composition & method & size of the conduction band offset [meV] \\
\hline
In0.15Ga0.85As (film, pseudomorphic strained InGaAs, grown on GaAs, with Al0.18Ga0.82As) & experiment & 300 \\
In0.69Ga0.31As (film, strained-layer superlattice, with InP) & experiment & 315 \\
Al0.48In0.52As (film, lattice matched, grown by CBE, with InP, Al0.48In0.52As's edge is higher) & experiment & 252 \\
In0.53Ga0.47As (lattice matched, multi-quantum well, with InP, InP's edge is higher) & experiment & 210 \\
InP (lattice matched, consensus of measurements, with In0.53Ga0.47As, InP's edge is higher) & experiment & 260 \\
Zn0.76Cd0.24Se (with ZnSe) & experiment & 180 \\
Zn0.76Cd0.24Se (film, pseudomorphic, strained ZnCdSe well; approximate, with ZnSe, ZnSe's edge is higher) & experiment & 180 \\
GaAs (with Ga0.51In0.49P, Ga0.51In0.49P's edge is higher, 298 K) & experiment & 159 \\